{"formula": "Ba (cubic)", "source": "measured", "density [g/cm³]": 3.62}
{"formula": "Mn2TiO4 (Fd-3m, β, cubic spinel, quenched to room temperature)", "source": "measured", "density [g/cm³]": 4.482}
{"formula": "FeSbS (gudmundite, monoclinic, 298 K)", "source": "measured", "density [g/cm³]": 6.978}
{"formula": "BiF3 (293 K)", "source": "measured", "density [g/cm³]": 8.25}
{"formula": "SbCl3 (293 K)", "source": "measured", "density [g/cm³]": 3.06}
{"formula": "KAlSi3O8 (orthoclase, specific gravity)", "source": "measured", "density [g/cm³]": 2.5}
{"formula": "Cd(NO3)2(H2O)4 (298 K)", "source": "measured", "density [g/cm³]": 2.4}
{"formula": "Ca2B5O9(OH)(H2O) (P-1, tyretskite, from cell)", "source": "measured", "density [g/cm³]": 2.59}
{"formula": "B2O3 (298 K)", "source": "measured", "density [g/cm³]": 2.5}
{"formula": "BeSO4(H2O)4 (printed as specific gravity, 283 K)", "source": "measured", "density [g/cm³]": 1.71}
{"formula": "Mg2Cl(OH)3(H2O)4 (korshunovskite, measured specific gravity)", "source": "measured", "density [g/cm³]": 1.787}
{"formula": "B (α-tetragonal)", "source": "measured", "density [g/cm³]": 2.31}
{"formula": "Pt0.552Rh0.448", "source": "measured", "density [g/cm³]": 17.8}
{"formula": "Cu2Al7(OH)13(AsO4)4(H2O)11.5 (ceruleite)", "source": "measured", "density [g/cm³]": 2.7}
{"formula": "Fe2Mo3O8 (P63mc, kamiokite, measured specific gravity)", "source": "measured", "density [g/cm³]": 5.96}
{"formula": "Li (solid at melting point, 453.6 K)", "source": "measured", "density [g/cm³]": 0.521}